Zn (for Au, along c, 588 to 688 K) | measured | diffusion prefactor D0 0.97 cm²/s
W (volume diffusion, for Th, 2400 K) | measured | diffusion prefactor D0 1 cm²/s
NaCl (low impurity concentration limit, for Ca, 953 to 1068 K) | measured | diffusion prefactor D0 0.13 cm²/s
Be (ceramic, ceramic Be, for Ni, 1173 to 1473 K) | measured | diffusion prefactor D0 0.22 cm²/s
InAs (for Sn, 873 to 1173 K) | measured | diffusion prefactor D0 1.5e-06 cm²/s
Zr (Im-3m, β, bcc, for Zr) | measured | diffusion prefactor D0 0.0024 cm²/s
La (polycrystal, for Au, 873 to 1073 K) | measured | diffusion prefactor D0 0.022 cm²/s
Ti0.984Co0.016 (for Ti, 1073 to 1723 K) | measured | diffusion prefactor D0 0.0014 cm²/s
Mn0.015Zr0.985 (polycrystal, for Mn, 1173 to 1473 K) | measured | diffusion prefactor D0 0.00046 cm²/s
SiC (for Al, 2073 to 2523 K) | measured | diffusion prefactor D0 0.2 cm²/s
PbI2 (for Pb, 387 to 438 K) | measured | diffusion prefactor D0 4 cm²/s
V (for V, 1915 to 2115 K) | measured | diffusion prefactor D0 170 cm²/s